Ce₃Pt₃Sb₄ has a 0.08 eV bandgap.

For LaPtBN, the bandgap is zero.

What is the bandgap of BiPt? It has none, as it is a metal.

Cu₃Pt has a bandgap of 0 eV. It is a metal.